For Cs2Sn2S6, the bandgap is 2.44 eV.

KYbSiS4 (Eg = 2.34 eV) is a semiconductor.